Values from experiment

ThSiO4 (I41/amd, thorite, zircon type, for Si-O) | measured | bond length 1.6 Å
Cu(NH3)4S2O6 (for Cu-N) | measured | bond length 2 Å
Cu7S4 (anilite, Cu(2) site, shortest, for Cu-S) | measured | bond length 2.3 Å
SrPt(CN)4(H2O)5 (metal-metal distance along chain, for Pt-Pt) | measured | bond length 3.6 Å
IrSb2 (P21/c, arsenopyrite type, short metal-metal bond, for Ir-Ir, 298 K) | measured | bond length 3.1 Å
ThSiO4 (P21/c, huttonite, shortest of four Si-O bonds, for Si-O) | measured | bond length 1.6 Å
InSb (F-43m, zincblende, for In-Sb) | measured | bond length 2.8 Å
Cs11O3 (for Cs-O) | measured | bond length 2.8 Å
PuMn2 (Fd-3m, Cu2Mg type, for Pu-Mn) | measured | bond length 3 Å
RuP4 (h (triclinic), average, P atoms with two P neighbours, for P-P) | measured | bond length 2.2 Å
Be (Im-3m, β (bcc), phase stable above 1523 K, for Be-Be) | measured | bond length 2.2 Å
Si (for Si-Si) | measured | bond length 2.3 Å
Bi2O3 (α, first coordination sphere of two-shell fit, for Bi-O) | measured | bond length 2.2 Å
Ca0.9Mg0.1CO3 (R-3c, calcite, magnesian calcite, for C-O) | measured | bond length 1.3 Å
V2O3 (R-3c, karelianite, shorter of two octahedral distances, for V-O) | measured | bond length 2 Å
Ga2O3 (β, tetrahedral Ga site, for Ga-O) | measured | bond length 1.8 Å
K8Nb7P7O39 (P-1, shortest at Nb1 site, average structure of modulated phase, for Nb-O, 293 K) | measured | bond length 1.8 Å
Ba(N3)2 (within the azide ion, for N-N) | measured | bond length 1.2 Å
FeSi2 (Cmce, β, average over 8 neighbours, for Fe-Si) | measured | bond length 2.4 Å
MgSiO3 (Pnma, GdFeO3-type perovskite, mean over the BO6 octahedron, for Si-O) | measured | bond length 1.8 Å
Li2AuBi (NaTl type, for Au-Bi) | measured | bond length 2.9 Å
Ca2GeO4 (Pnma, γ (olivine type), mean of Ca(1) octahedron, for Ca-O, 973 K) | measured | bond length 2.4 Å
Np (Pnma, α, orthorhombic, for Np-Np, 293 K) | measured | bond length 2.6 Å
Os (P63/mmc, hcp, for Os-Os, 298 K) | measured | bond length 2.7 Å